formula	refractive index (experimental)
Cs2Mn(SO4)2(H2O)6 (at 656 nm, greatest principal value)	1.4999